Values from experiment

## CoO (Fm-3m, NaCl type)
Measured results
melting point: 1800 °C